Reported measurements

ReB2 (P63/mmc, ReB2 type) | measured | unit cell a = 2.9 Å, c = 7.48 Å
CsCB11H12 (R3, powder, γ, 156 K) | measured | unit cell a = 20.78 Å, c = 13.09 Å
C (R-3m, graphite 3R) | measured | unit cell a = 2.46 Å, c = 10.03 Å
SnO (P4/nmm, litharge type (B10), 299 K) | measured | unit cell a = 3.8 Å, c = 4.84 Å